Values from experiment

BaSi2O5 by measurement -> melting point 1420 °C
Cr2O3 (approximate, begins to dissociate below melting) by measurement -> melting point 2275 °C
NiO (Fm-3m, rock salt) by measurement -> melting point 1980 °C
Mn3O4 (hausmannite) by measurement -> melting point 1560 °C
Ba5Al2F16 by measurement -> melting point 905 °C
Mo3B2 (incongruent, peritectic, approximate) by measurement -> melting point 2250 °C
BH3CO by measurement -> melting point -137 °C
Li4SiO4 by measurement -> melting point 1256 °C
Fe(NO3)2(H2O)6 (congruent, hydrate in water system) by measurement -> melting point 60.5 °C
Ca10(SiO4)3(SO4)3F2 (fluorellestadite, congruent) by measurement -> melting point 1250 °C
SiBr4 by measurement -> melting point 5.4 °C
MoSi2 (high-temperature phase) by measurement -> melting point 2020 °C
Na2Nb8O21 (incongruent) by measurement -> melting point 1265 °C
Fe (δ (bcc)) by measurement -> melting point 1534 °C
BaC2 by measurement -> melting point 1780 °C
Li6Hg (incongruent) by measurement -> melting point 165 °C
UCl2Br2 by measurement -> melting point 510 °C
Ru2Si3 by measurement -> melting point 1710 °C
InAs (F-43m, zincblende) by measurement -> melting point 934 °C
Ag (pure, oxygen-free) by measurement -> melting point 960.7 °C
LaCrO3 (perovskite) by measurement -> melting point 2400 °C
Th7Se12 (Th7S12 type, approximate, possibly oxygen-stabilized phase) by measurement -> melting point 1460 °C
Fe (99.9+% purity) by measurement -> melting point 1536.5 °C
UO2 (Fm-3m, fluorite) by measurement -> melting point 2880 °C
PuP (melts with decomposition, in argon at 2 atm) by measurement -> melting point 2600 °C
HgNa (incongruent) by measurement -> melting point 215 °C
AgInTe2 (polycrystal) by measurement -> melting point 675 °C
InP (F-43m, zincblende) by measurement -> melting point 1070 °C
Ag (cubic) by measurement -> melting point 961.78 °C
Cu(NO3)2(H2O)6 by measurement -> melting point 24 °C
Cr3Si (Pm-3n, A15) by measurement -> melting point 1770 °C
BiI3 (hexagonal) by measurement -> melting point 408.6 °C